Laboratory data

Ba0.7Sr0.3TiO3 (film, 2 um heteroepitaxial film on (100) MgO, approximate) | measured | ferroelectric Curie temperature 80 °C